Measured properties

[experimental] Nd3Co11B4 (P6/mmm, Ce3Co11B4 type, 298 K): unit cell = c = 9.808 Å